composition	breakdown field (measured) [MV/cm]
ZrO2 (film, ALD film, typical best value, definition-dependent (mostly field at 1 uA/cm2 leakage))	1
GaN (α)	4
TiO2 (P42/mnm, rutile)	0.06
C (Fd-3m, diamond, 298 K)	10
PbTiO3 (film, sputtered, propagating breakdown)	0.5
SrTiO3 (film, film with permittivity 120)	1
AlN	0.17
SiC (P63mc, film, 1e+16 carriers per cm³, 6H, n-type epilayer, Au Schottky diode without edge termination, lowered by field crowding at contact edge)	1.9